compound, source, saturation magnetisation [T]
Fe (290 K), lab-measured, 2.14
Co (298 K), lab-measured, 1.8173
"Fe61Co7Ni7Zr8Nb2B15 (amorphous, bulk metallic glass, annealed 300 s at 800 K)", lab-measured, 0.85
"Mn2Ga (F-43m, film, C1_b, sputtered film on V (001), 100 K)", lab-measured, 0.352
SrFe12O19 (298 K), lab-measured, 0.46
"Fe78B13Si9 (amorphous, saturation induction)", lab-measured, 1.56
"SrFe12O19 (P63/mmc, magnetoplumbite (M-type), 298 K)", lab-measured, 0.478
PrFe11TiN1.6 (tetragonal), lab-measured, 1.5
BaFe11AlO19 (M-type hexagonal ferrite), lab-measured, 0.4
"Fe (high-purity iron, impurities below 0.05%)", lab-measured, 2.158
"Fe0.513Co0.487 (50 wt% Co, saturation induction)", lab-measured, 2.46
Co (saturation flux density), lab-measured, 1.77
"SrAlFe10.8O19 (P63/mmc, M-type hexaferrite)", lab-measured, 0.207
"Fe (Im-3m, α, bcc, 293 K)", lab-measured, 2.158
"Co88.5P11.5 (amorphous, multilayered electrodeposit, average composition)", lab-measured, 1.1
"EuO (Fm-3m, rock salt, low-temperature limit)", lab-measured, 2.38
"Fe79B16Si5 (amorphous, saturation induction Bs, 298 K)", lab-measured, 1.58
"Ba3Co2Fe24O41 (Z-type hexaferrite, 298 K)", lab-measured, 0.339
Ni (77 K), lab-measured, 0.635
BaFe12O19 (hexagonal ferrite), lab-measured, 0.44
"Sm(Fe0.9Co0.1)11Ti (I4/mmm, ThMn12 type)", lab-measured, 1.35
"MnBi (low temperature phase, approximate, converted from 81 emu/g using 8.9 g/cm3, 300 K)", lab-measured, 0.9
CuFe2O4 (0 K), lab-measured, 0.2
Ni0.48Fe0.52 (293 K), lab-measured, 1.5
CeCo3.5Cu1.0Fe0.5, lab-measured, 0.599
"Fe0.65Co0.35 (saturation polarisation, rounded value)", lab-measured, 2.5
"Co (P63/mmc, hcp, extrapolated to 0 K, 0 K)", lab-measured, 1.778
"Fe (polycrystal, electrolytic iron strip, annealed, 0.024% C before annealing)", lab-measured, 2.1633
"Co38Ni30.4Fe7.6B18Si6 (amorphous, saturation induction Bs, 298 K)", lab-measured, 0.62
"Co89.8Nb8Fe2.2 (amorphous, film)", lab-measured, 1.43
"Fe (Cioffi pure iron, impurities below 0.05 wt%)", lab-measured, 2.16
"Fe (Im-3m, film, bcc, sputtered)", lab-measured, 2.011